| formula | elastic constant C12 [GPa], measured |
|---|---|
| KI (Fm-3m, NaCl structure, adiabatic, 298 K) | 4.1 |
| Au (gold, 298 K) | 162 |
| Zr0.85Y0.15O1.925 (Fm-3m, fluorite, 298 K) | 95 |
| Mg3Al2Si3O12 (Ia-3d, pyrope, adiabatic, 298 K) | 111 |